Laboratory data

| composition | reflectance [%], measured |
|---|---|
| Pd5Sb2 (at 400 nm, stibiopalladinite, R2 of anisotropic section, minor Cu) | 40.6 |
| Al (film, at 200 nm) | 92.8 |
| FeTe2 (frohbergite, mean, green light, in air) | 45.3 |
| Cu26Ge4Fe4S32 (P-43n, at 540 nm, germanite) | 20.6 |
| W (at 632 nm) | 52 |
| Se (P3121, at 580 nm, trigonal, R2, maximum of anisotropic section) | 33.9 |
| AgHgAsS3 (C2/c, at 640 nm, laffittite, R2, higher of two polarisations) | 29.4 |
| FeO(OH) (at 546 nm, lepidocrocite (γ), R1, lower-reflectance polarisation direction) | 11.6 |
| AgCl (at 33000 nm, residual-ray band) | 6.9 |
| Fe (at 1550 nm) | 72.5 |
| Cu (film, at 220 nm) | 40.1 |
| Al (film, at 220 nm) | 91.5 |
| CoAsS (at 400 nm, cobaltite, natural mineral, mean value, unpolarised light) | 47.7 |
| Ag4MnSb2S6 (samsonite, rounded value) | 28 |
| Ni (film, at 260 nm, freshly evaporated) | 38 |
| Pb2As2S5 (P21/m, at 700 nm, dufrenoysite, R2, higher of two polarisations) | 32.7 |
| Bi2Te3 (at 559 nm, tellurobismuthite) | 63.6 |
| InP (at 413.3 nm, derived from measured dielectric function) | 42.7 |
| Ag (film, at 600 nm, vacuum-deposited film, 55 nm thick) | 96 |
| FeO (at 589 nm, wuestite) | 19 |
| Fe (at 589 nm) | 57 |
| I (at 589 nm) | 30 |
| Te (at 650 nm) | 51 |
| NH4Br (at 52000 nm, solid, residual-ray band) | 55.1 |
| Cu (at 10000 nm, largest of several measurements, 300 K) | 98.5 |
| Pb4FeSb6S14 (P21/c, at 700 nm, jamesonite, R1, minimum for polarised light) | 31 |
| Cu3AsSe3 (Fd-3m, at 620 nm, mgriite) | 26.8 |
| Pt (at 600 nm) | 64 |
| V7S8 (P3221, at 470 nm, eliopoulosite, Re' (partly extraordinary), natural, about 6% Ni, Fe, Co, Mo for V) | 35.7 |
| ZnS (F-43m, at 540 nm, sphalerite) | 16 |
| CuTe (Pmmn, at 700 nm, vulcanite, R2, higher-reflectance polarisation) | 79.3 |
| NiAs2 (Pnnm, polycrystal, at 370 nm, rammelsbergite, mean, unpolarised, in air) | 55.1 |